compound, source, unit cell
PbBi2S4 (galenobismutite), measured, "a = 11.75 Å, b = 14.5 Å, c = 4.08 Å"
"Ni3Sn2 (P63/mmc, Ni2In type)", measured, "a = 4.14 Å, c = 5.21 Å"
"S (S13 (cyclotridecasulphur), 173 K)", measured, "a = 12.95 Å, b = 12.36 Å, c = 17.61 Å"
"Co2Nb (Fd-3m, Cu2Mg type (C15))", measured, a = 6.74 Å
"Cs3PaF8 (Fm-3m, fcc)", measured, a = 9.94 Å
BiVO4 (pucherite), measured, "a = 5.33 Å, b = 5.06 Å, c = 12.02 Å"
Ti2GaN (211 MAX phase), measured, "a = 3 Å, c = 13.3 Å"
"Eu2O2SO4 (powder, orthorhombic)", measured, c = 13.07 Å
"PdH0.01 (α, 293 K)", measured, a = 3.89 Å
"Na7Np6F31 (R-3, Na7Zr6F31 type, rhombohedral, hexagonal axes, along a)", measured, a = 14.64 Å
"Bi1.34CrNbO6 (Fd-3m, powder, pyrochlore)", measured, a = 10.46 Å
K (bcc), measured, a = 5.31 Å